KCl (for K-Cl) by measurement -> bond length 3.138 Å
AlN (F-43m, zincblende, for Al-N) by measurement -> bond length 1.897 Å
CaAlBO4 (Ccc2, mean distance in coordination polyhedron, for Ca-O) by measurement -> bond length 2.41 Å
Eu8Ga16Ge30 (β, clathrate, shortest guest-host distance, smaller cage, for Eu-Ga/Ge) by measurement -> bond length 3.41 Å
Hg2Mn2SF6 (Fd-3m, powder, pyrochlore, for Hg-S) by measurement -> bond length 2.3717 Å
MgSO4 (Pnma, CuSO4 type, mean of six in MeO6 octahedron, for Mg-O) by measurement -> bond length 2.12 Å
Os (P63/mmc, hexagonal, shorter of two neighbour distances, for Os-Os) by measurement -> bond length 2.67 Å
MoSe2 (CdX2 type, for Mo-Se) by measurement -> bond length 2.527 Å
BNS2Cl6 (P21/c, shortest of four in BCl4 anion, for B-Cl) by measurement -> bond length 1.833 Å
In2O3 (Ia-3, C-type rare-earth oxide (bixbyite), In site 2, middle of three distances, for In-O) by measurement -> bond length 2.19 Å
K (for K-K) by measurement -> bond length 4.62 Å
AlN (P63mc, wurtzite, single apical bond, for Al-N) by measurement -> bond length 1.903 Å
W0.5N (R-3m, film, δ_R^V, for N-N) by measurement -> bond length 1.71 Å
MgTe (F-43m, sphalerite (B3), for Mg-Te) by measurement -> bond length 2.78 Å
Na2(HSO4)2(H2SO4) (mean S-OH, protonated O, H2SO4 tetrahedra, for S-O) by measurement -> bond length 1.524 Å
MgSO4(H2O)4 (water-sulfate bond with O...O 2.75 A, for O-H) by measurement -> bond length 0.95 Å
Fe3(PO4)2 (grand mean over phosphate tetrahedra, for P-O) by measurement -> bond length 1.534 Å
MnCl2 (R-3m, CdCl2 type, for Mn-Cl) by measurement -> bond length 2.548 Å
Br (orthorhombic, for Br-Br) by measurement -> bond length 2.27 Å
BaO (for Ba-O) by measurement -> bond length 2.77 Å
MnCO3 (R-3c, calcite structure, for C-O) by measurement -> bond length 1.27 Å
SrF2 (for Sr-F) by measurement -> bond length 2.5 Å
LiAlSiO4 (β-eucryptite, average apparent distance, for Li-O, 1040 K) by measurement -> bond length 2.06 Å
YBa2Cu3O6.96 (Pmmm, powder, orthorhombic, Cu2-O3 in-plane bond, for Cu-O, 296 K) by measurement -> bond length 1.961 Å
Mg2OsH6 (for Os-H) by measurement -> bond length 1.68 Å
Gd3Cl3C (I4132, for Gd-C) by measurement -> bond length 2.513 Å
Gd2Cl3 (shared edge of Gd octahedra in chain, for Gd-Gd) by measurement -> bond length 3.35 Å
LiCoO2 (R-3m, average distance, for Co-O) by measurement -> bond length 1.91 Å
ZrB12 (three-dimensional B network, for B-B) by measurement -> bond length 1.75 Å
ZnS (P63mc, wurtzite, to the three neighbours in the same layer, for Zn-S) by measurement -> bond length 2.36 Å
CeNiSi2 (Cmcm, CeNiSi2 type, for Ni-Si) by measurement -> bond length 2.297 Å
V2O5 (α, short vanadyl V=O bond along c, for V-O) by measurement -> bond length 1.58 Å